Reported measurements

## Ge (adiabatic, 298 K)
Experimental results
elastic constant C44: 66.799 GPa

## KF (Fm-3m, NaCl structure, adiabatic, 4.2 K)
Experimental results
elastic constant C44: 13.36 GPa

## MgO (periclase, 80 K)
Experimental results
elastic constant C44: 156.73 GPa

## H2O (ice I, 257 K)
Experimental results
elastic constant C44: 3.09 GPa

## AlN
Experimental results
elastic constant C44: 124.6 GPa

## KBr (extrapolated to 0 K, 0 K)
Experimental results
elastic constant C44: 5.2 GPa

## (Fe0.46Mn0.54)3Al2Si3O12 (Ia-3d, garnet)
Experimental results
elastic constant C44: 94.8 GPa

## Zr (P63/mmc, α)
Experimental results
elastic constant C44: 32.1 GPa

## KH2PO4
Experimental results
elastic constant C44: 12.3 GPa

## TlBr (cubic, 293 K)
Experimental results
elastic constant C44: 7.56 GPa

## C (diamond, 293 K)
Experimental results
elastic constant C44: 577 GPa

## O (γ, 54.4 K)
Experimental results
elastic constant C44: 0.275 GPa

## Cu0.96Ga0.04
Experimental results
elastic constant C44: 74.1 GPa

## CsCl (298 K)
Experimental results
elastic constant C44: 8.04 GPa

## ZnS (P63mc, wurtzite, adiabatic, 298 K)
Experimental results
elastic constant C44: 28.85 GPa

## Ag (293 K)
Experimental results
elastic constant C44: 44.3 GPa

## CdS (P63mc, hexagonal, 298 K)
Experimental results
elastic constant C44: 14.87 GPa

## Al2SiO5 (sillimanite)
Experimental results
elastic constant C44: 122 GPa

## Mg1.86Fe0.14SiO4 (olivine, 298 K)
Experimental results
elastic constant C44: 64.6 GPa

## Zr
Experimental results
elastic constant C44: 33.4 GPa

## URu2Si2 (80 K)
Experimental results
elastic constant C44: 96 GPa

## KBr (Fm-3m, NaCl type, 298 K)
Experimental results
elastic constant C44: 5.07 GPa

## MnO (298 K)
Experimental results
elastic constant C44: 79 GPa

## SiC (β (cubic), 298 K)
Experimental results
elastic constant C44: 256 GPa